Laboratory data

GaAs (F-43m, zinc blende, to orthorhombic distorted rock salt) | experimental | transition pressure 172 kbar
AlSb (to high-pressure phase) | experimental | transition pressure 84 kbar